Values from experiment

Task: give the experimental result for Al2O3 (ceramic, 99.5% pure, 298 K).
Answer: Young's modulus 372 GPa

Task: give the experimental result for Si (whisker, along whisker axis).
Answer: Young's modulus 158 GPa

Q: What Young's modulus has been measured for Al (polycrystal)?
A: 70.56 GPa.

Task: give the experimental result for Pt (fcc, 293 K).
Answer: Young's modulus 169 GPa